Experimental results

According to lab measurements, NaO2 has a density of 2.21 g/cm³.
According to lab measurements, Dy2S3 (type A) has a density of 6.5 g/cm³.
In the laboratory, Pu (ε, cubic, phase stable 476 to 639.5 C) shows a density of 16.51 g/cm³.
In the laboratory, Os (P63/mmc, hcp, 298 K) shows a density of 22.4 g/cm³.
In the laboratory, MnCO3 shows a density of 3.691 g/cm³.
According to lab measurements, CdSe (P63mc, hexagonal) has a density of 5.672 g/cm³.
In the laboratory, HgBr2 (orthorhombic) shows a density of 6.053 g/cm³.
In the laboratory, SN (orthorhombic, sheared phase) shows a density of 2.307 g/cm³.
According to lab measurements, Mg2GeO4 (Pnma, olivine) has a density of 4.04 g/cm³.
In the laboratory, PbMoO4 (tetragonal, 298 K) shows a density of 6.7 g/cm³.
In the laboratory, Mn42.5Ti42.5O15 (Fd-3m, Fe3W3C type (eta-carbide)) shows a density of 6.11 g/cm³.
According to lab measurements, DyCl3(H2O)6 has a density of 2.53 g/cm³.
In the laboratory, Ho shows a density of 8.764 g/cm³.
According to lab measurements, Er5S7 has a density of 6.71 g/cm³.
According to lab measurements, As2O3 (P21/c, claudetite, calculated from X-ray cell) has a density of 4.185 g/cm³.
In the laboratory, Tm (given as specific gravity) shows a density of 9.314 g/cm³.